Values from experiment

Zn (along c, 293 K) | measured | resistivity 6.16 μΩ cm